Measured properties

Pd2.3Se | experimental | superconducting temperature 2.3 K
ErRh4B4 (body-centred tetragonal) | experimental | superconducting temperature 7.8 K
Nb0.254Ti0.743Mo0.0044 (bcc, quenched from 1100 C) | experimental | superconducting temperature 7.3 K
Ge13Rh4Sc3 (cP40 (Pr3Rh4Sn13 type)) | experimental | superconducting temperature 1.9 K
DyBa2Cu4O8 (Cmmm, 124, maximum Tc) | experimental | superconducting temperature 77 K
YBa2Cu3O6.97 (ceramic, onset, transition complete at 87 K) | experimental | superconducting temperature 93 K
Sn (β (tetragonal)) | experimental | superconducting temperature 3.7 K
CaAlSi (approximate) | experimental | superconducting temperature 8 K
Bi2CaSr2Cu2O8 (film, 2122, approximate, 2122 phase in multiphase films) | experimental | superconducting temperature 80 K
Re0.7W0.3 (χ-phase) | experimental | superconducting temperature 8.6 K
Hf21Nb25Ti15V15Zr24 (Im-3m) | experimental | superconducting temperature 5.3 K
Tl2Ba2CaCu2O8 (tetragonal, approximate value) | experimental | superconducting temperature 105 K
Zn | experimental | superconducting temperature 0.8 K
RuSr2GdCu2O8 (ceramic, Ru-1212, tetragonal, onset, approximate, oxygen-deficient (8-delta), sol-gel, ~92% phase purity) | experimental | superconducting temperature 55 K
Ag0.25Zn0.75 | experimental | superconducting temperature 0.18 K
La0.78Ni0.22 (amorphous, liquid quenched) | experimental | superconducting temperature 3 K